Values from experiment

| formula | linear thermal expansion coefficient [10⁻⁶/K], lab-measured |
|---|---|
| NH4H2PO4 (along a, 213 to 353 K) | 34 |